Bi0.95Sb0.05 (5.4e+17 carriers per cm³, 0.002 at% Te doped, single-ellipsoid tensor component mu22, along bisectrix, 80 K) by measurement -> electron mobility 1.1 m²/(V s)